Values from experiment

| composition | cohesive energy [kJ/mol], experimental |
|---|---|
| Sm (enthalpy of atomization at 298.15 K, 298.15 K) | 207 |
| Rh (sublimation enthalpy at 298 K, 298 K) | 556 |